Reported measurements

Experiment gives Al2O3 (ceramic, typical engineering ceramic, 293 to 673 K) a linear thermal expansion coefficient of 7.5 10⁻⁶/K. Experiments find that BaNdCo1.2Fe0.8O6 (double perovskite, oxygen-deficient (O6-delta), low-temperature range, 298 to 523 K) has a linear thermal expansion coefficient of 18.4 10⁻⁶/K. Experiment gives NaBi(MoO4)2 (I41/a, scheelite type, along a, 293 K) a linear thermal expansion coefficient of 9.7 10⁻⁶/K. Experiments find that Au (bulk reference, 255 K) has a linear thermal expansion coefficient of 14 10⁻⁶/K. Experiments find that Fe (200 K) has a linear thermal expansion coefficient of 10.1 10⁻⁶/K. Experiments find that ZnO (along a) has a linear thermal expansion coefficient of 6.5 10⁻⁶/K. Experiment gives Cr5B3 (Cr5B3 type) a linear thermal expansion coefficient of 13.7 10⁻⁶/K. Experiments find that Ba8Cu5.9Ge40.1 (Pm-3n, type-I clathrate, 150 to 300 K) has a linear thermal expansion coefficient of 12.92 10⁻⁶/K.